[experimental] NpC: saturation moment per atom = 0.7 μB
[experimental] Gd2Fe14B (near 0 K): saturation moment per atom = 1.06 μB
[experimental] Co0.944Cr0.056 (extrapolated to 0 K from magnetisation): saturation moment per atom = 1.42 μB
[experimental] Mn2Ge0.125Sn0.875O4 (Fd-3m, spinel, mean Mn valence 2.10): saturation moment per atom = 0.0571 μB
[experimental] Y2Co14B (at 5 T, 4.2 K): saturation moment per atom = 1.16 μB
[experimental] DyFe11Ti (I4/mmm, ThMn12 type, 293 K): saturation moment per atom = 0.869 μB
[experimental] Tb6Mn23: saturation moment per atom = 1.55 μB
[experimental] Sr1.85Eu0.15FeMoO6 (Fm-3m, cubic double perovskite, 21.20% Fe/Mo antisite defects, 100 K): saturation moment per atom = 0.224 μB
[experimental] La0.7Ca0.3MnO3 (bulk, typical reported value): saturation moment per atom = 0.7 μB
[experimental] Ni0.95Cr0.05 (average moment, in 57.3 kOe, 4.2 K): saturation moment per atom = 0.355 μB
[experimental] Ni0.80Fe0.20 (Fm-3m, fcc (A1)): saturation moment per atom = 1.02 μB
[experimental] Gd3Fe4.6Mn0.4O11.6F0.4 (Ia-3d, garnet): saturation moment per atom = 0.755 μB